Laboratory data

[experimental] Ta1.05S2 (approximate): superconducting temperature = 3.6 K
[experimental] V3Ge (film, A-15, saturated value after heavy 2 MeV 4He irradiation damage): superconducting temperature = 1 K
[experimental] CuZr2: superconducting temperature = 1 K
[experimental] Tl2Ba2Ca2Cu3O10 (body-centered tetragonal): superconducting temperature = 125 K
[experimental] Au0.07Zr0.93 (P63/mmc, A3): superconducting temperature = 2.5 K
[experimental] TlBa2Ca2Cu3O8.5 (nominal composition): superconducting temperature = 110 K
[experimental] La (β): superconducting temperature = 6.2 K
[experimental] Nb3Ge (Pm-3n, A15): superconducting temperature = 23 K
[experimental] La: superconducting temperature = 4.9 K
[experimental] IrMo3: superconducting temperature = 9.6 K
[experimental] W3P (tetragonal): superconducting temperature = 2.3 K
[experimental] Sn0.97Te (f.c.c.): superconducting temperature = 0.16 K
[experimental] Nd1.85Ce0.15CuO4 (tetragonal, x about 0.15, electron-doped): superconducting temperature = 24 K
[experimental] La1.875Sr0.125CuO4 (powder): superconducting temperature = 35 K
[experimental] (V0.914Zr0.086)3Ga (Pm-3n, Cr3Si type): superconducting temperature = 9.9 K
[experimental] Na2CsC60 (Pa-3, sc): superconducting temperature = 12 K
[experimental] PbMo5.1S6: superconducting temperature = 15 K
[experimental] NbN: superconducting temperature = 17 K
[experimental] Re24Sc5 (I-43m, A12): superconducting temperature = 2.2 K
[experimental] Mo3Ru2 (P42/mnm, D8_b (sigma, FeCr type)): superconducting temperature = 7 K
[experimental] C4KHg (stage 1 graphite intercalation compound): superconducting temperature = 0.77 K
[experimental] TlBa2Ca2Cu3O9 (nominal ideal oxygen content): superconducting temperature = 116 K
[experimental] LaRhSn (P-62m, ZrNiAl type, peak position in specific heat): superconducting temperature = 1.8 K
[experimental] Al: superconducting temperature = 1.2 K
[experimental] Ta: superconducting temperature = 4.5 K
[experimental] Bi2Sr2CaCu2O8 (ceramic, 2212, diamagnetic onset, Pb-free multiphase sample of nominal BiSrCaCu1.8Oy): superconducting temperature = 72 K
[experimental] La1.9Sr0.1CuO4 (bulk): superconducting temperature = 25 K
[experimental] YBa2Cu3O7 (orthorhombic oxygen-deficient perovskite): superconducting temperature = 92 K
[experimental] UBe13: superconducting temperature = 0.78 K
[experimental] Hg3K: superconducting temperature = 3.2 K
[experimental] PbMo6S8 (Chevrel phase): superconducting temperature = 15 K
[experimental] TlBa1.2La0.8CuO5 (oxygen-deficient, O content 5-delta): superconducting temperature = 50 K